- Mn0.26Cr0.49S (Fm-3m, α, quenched from 1150 C): unit cell (lab-measured) a = 5.105 Å
- CrOBr (orthorhombic): unit cell (lab-measured) a = 3.86 Å, b = 3.23 Å